Values from experiment

AgCl (at 578 nm) | experimental | refractive index 2.1
Na4Ca(SO4)3(H2O)2 (at 589 nm, eugsterite, least principal value) | experimental | refractive index 1.5
MgRb2(SO4)2(H2O)6 (at 589 nm, middle principal value, 298 K) | experimental | refractive index 1.5
Bi2VO5.5 (film, visible range, exact wavelength not stated; sol-gel film annealed at 650 C) | experimental | refractive index 2.4
Fe2O3 (R-3c, at 760 nm, hematite, relative to air, in the basal plane) | experimental | refractive index 2.9
CaSO4 (at 589 nm, β-anhydrite III, greatest principal value) | experimental | refractive index 1.6
K3Li2Nb5O15 (tetragonal, in the basal plane, 293 K) | experimental | refractive index 2.2
ZnO (at 589 nm, least principal value) | experimental | refractive index 2
H4Ca(PO4)2(H2O)1 (at 589 nm, least principal value) | experimental | refractive index 1.5
Ag3AsS3 (proustite, in the basal plane) | experimental | refractive index 3
BaB2O4 (β, along c) | experimental | refractive index 1.6
ZrSiO4 (at 589 nm, zircon, high-type zircon, least principal value) | experimental | refractive index 1.9
Ca2H2Si2O7(H2O) (Fdd2, at 589 nm, suolunite, middle principal value) | experimental | refractive index 1.6
NH4ClO4 (at 589 nm, solid, orthorhombic) | experimental | refractive index 1.5
Al2O3 (at 70872 nm, sapphire, along c) | experimental | refractive index 3.6
Na0.702Ca0.298Al1.298Si2.702O8 (at 589 nm, plagioclase (oligoclase), high-temperature, middle principal value) | experimental | refractive index 1.5